Values from experiment

Na0.9Ba0.1Nb0.9Ti0.1O3 (ceramic, at 50 Hz) | lab-measured | spontaneous polarisation 15 μC/cm²
Ca3Co1.04Mn0.96O6 (maximum at low temperature, below magnetic transition at 16.5 K, along c) | lab-measured | spontaneous polarisation 0.009 μC/cm²
Ba0.5Sr0.5Nb2O6 (P4bm, 298 K) | lab-measured | spontaneous polarisation 25 μC/cm²
PbFe0.5Nb0.5O3 (film, perovskite, saturation polarisation, approximate) | lab-measured | spontaneous polarisation 65 μC/cm²
CaB3O4(OH)3(H2O) (colemanite, either room-temperature or maximum value) | lab-measured | spontaneous polarisation 0.65 μC/cm²
LiH3(SeO3)2 (saturation value, along polar axis) | lab-measured | spontaneous polarisation 15 μC/cm²
PbTa2O6 (tungsten bronze type, 298 K) | lab-measured | spontaneous polarisation 10 μC/cm²
BaTiO3 (tetragonal, 298 K) | lab-measured | spontaneous polarisation 26 μC/cm²
LiNbO3 (Li/Nb = 0.95, Czochralski, 300 K) | lab-measured | spontaneous polarisation 70 μC/cm²
BaTiO3 (tetragonal, approximate, along c) | lab-measured | spontaneous polarisation 26 μC/cm²
BaTiO3 (300 K) | lab-measured | spontaneous polarisation 26 μC/cm²
Bi2FeMnO6 (saturated polarisation, 150 K) | lab-measured | spontaneous polarisation 30 μC/cm²
TbMn2O5 | lab-measured | spontaneous polarisation 0.04 μC/cm²
Bi4Ti3O12 (bismuth-layered perovskite, approximate, along a) | lab-measured | spontaneous polarisation 50 μC/cm²
Ag0.938Li0.062NbO3 (rhombohedral, saturation value, component along pseudocubic non-polar axis, approximate, along [001]) | lab-measured | spontaneous polarisation 24 μC/cm²
KH2PO4 (ferroelectric phase below 123 K, along c) | lab-measured | spontaneous polarisation 4.75 μC/cm²